compound	mean surface energy (experimental) [J/m²]
Fe	2
Co (1678 K)	2.282
Mo (at melting point)	1.96
CaO (total surface energy, 296 K)	1.31
Fe (Im-3m, bcc, 1748 K)	1.93
Cu0.6Au0.4 (1123 K)	0.93
Fe (δ, 1723 K)	1.95
Ti	1.7